Laboratory data

formula, source, saturation moment per atom [μB]
DyCoFe3B, measured, 0.533
"Gd5Si2Ge2 (monoclinic, in 5.6 T field, 4.5 K)", measured, 4.09